Values from experiment

- Ac: melting point (measured) 1047 °C
- KPO3 (approximate): melting point (measured) 815 °C
- CdBr2: melting point (measured) 570 °C
- NaHg2: melting point (measured) 360 °C